Reported measurements

compound & method & Young's modulus [GPa] \\
\hline
Al87Fe8.7Gd4.3 (amorphous) & experiment & 53 \\
Si3N4 (ceramic, commercial roll ceramic, HC Starck N3214, 298 K) & experiment & 293 \\
Mg (hcp, maximum over crystal directions) & experiment & 50.6 \\
Al2O3 (ceramic, alumina of density 3.8 g/cm3, not fully dense) & experiment & 350 \\
Si (film, polysilicon MEMS layer) & experiment & 158 \\
SiC (ceramic, hot isostatically pressed, Al-doped, density 3.21 g/cm3) & experiment & 450 \\
Zn (hexagonal, computed from single-crystal elastic constants, in the basal plane) & experiment & 118.9 \\
Ni76P24 (amorphous, film, in-plane, in the basal plane) & experiment & 95 \\
Bi (rhombohedral, 293 K) & experiment & 31.36 \\
Sm (α-Sm) & experiment & 49.7 \\
BeO (ceramic, wurtzite, 298 K) & experiment & 310 \\
Au (film, film on Si(100), substrate effect removed by King model fit, 298 K) & experiment & 80 \\
Pt & experiment & 181 \\
CoCrFeNi & experiment & 226 \\
Ag (polycrystal, random orientation) & experiment & 78.45 \\
As2Se3 (amorphous) & experiment & 17.2 \\
SiC (fibre) & experiment & 400 \\
Al2O3 (sapphire, approximate value) & experiment & 420 \\
Cu0.7Zn0.3 (298 K) & experiment & 101 \\
Y3Fe5O12 (garnet, Hill average of single-crystal stiffnesses, 298 K) & experiment & 200.6 \\
Ti (polycrystal, commercial purity, grade 1) & experiment & 114 \\
Nd (298 K) & experiment & 38.7 \\
BN (ceramic, hot-pressed, perpendicular orientation, 296 K) & experiment & 33.9 \\
Ge (isotropic aggregate from single-crystal elastic constants) & experiment & 131.6 \\